{"formula": "MgAl2O4 (ceramic, spinel, 293 to 1273 K)", "source": "lab-measured", "linear thermal expansion coefficient [10⁻⁶/K]": 8.8}
{"formula": "BaTiO3 (ceramic)", "source": "lab-measured", "linear thermal expansion coefficient [10⁻⁶/K]": 9.1}